Experimental results

- Fe (288 K): volume thermal expansion coefficient (lab-measured) 40 10⁻⁶/K
- Na2SO4 (293 K): volume thermal expansion coefficient (lab-measured) 220 10⁻⁶/K
- NiO (trigonal, 298 K): volume thermal expansion coefficient (lab-measured) 32 10⁻⁶/K
- NaBrO3 (cubic, 298 K): volume thermal expansion coefficient (lab-measured) 118 10⁻⁶/K
- Ga (293 K): volume thermal expansion coefficient (lab-measured) 54 10⁻⁶/K
- Fe (73 K): volume thermal expansion coefficient (lab-measured) 9 10⁻⁶/K
- Zn: volume thermal expansion coefficient (lab-measured) 88 10⁻⁶/K
- TeO2 (amorphous): volume thermal expansion coefficient (lab-measured) 46 10⁻⁶/K
- BaTiO3 (tetragonal, 293 K): volume thermal expansion coefficient (lab-measured) 20 10⁻⁶/K
- Al2SiO5 (andalusite, 293 to 673 K): volume thermal expansion coefficient (lab-measured) 28 10⁻⁶/K
- CaMgSi2O6 (diopside, 1000 K): volume thermal expansion coefficient (lab-measured) 34 10⁻⁶/K
- Mg2SiO4 (olivine (forsterite), 1073 K): volume thermal expansion coefficient (lab-measured) 44 10⁻⁶/K
- ZnO: volume thermal expansion coefficient (lab-measured) 15 10⁻⁶/K
- RbCl (298 K): volume thermal expansion coefficient (lab-measured) 119 10⁻⁶/K
- Ni (293 K): volume thermal expansion coefficient (lab-measured) 35 10⁻⁶/K
- Cu (298 K): volume thermal expansion coefficient (lab-measured) 50 10⁻⁶/K
- NaF (mean over range, 194 to 273 K): volume thermal expansion coefficient (lab-measured) 98 10⁻⁶/K
- H2O (ice): volume thermal expansion coefficient (lab-measured) 110 10⁻⁶/K
- CrO3 (Ama2, orthorhombic, 195 to 298 K): volume thermal expansion coefficient (lab-measured) 170 10⁻⁶/K
- CsF (fcc, 283 K): volume thermal expansion coefficient (lab-measured) 102 10⁻⁶/K
- NaCl (550 K): volume thermal expansion coefficient (lab-measured) 143 10⁻⁶/K
- Al (373 K): volume thermal expansion coefficient (lab-measured) 74 10⁻⁶/K
- CaMgSiO4 (298 K): volume thermal expansion coefficient (lab-measured) 32 10⁻⁶/K
- Mg2Al4Si5O18 (cordierite, natural mineral, 297 to 1048 K): volume thermal expansion coefficient (lab-measured) 7 10⁻⁶/K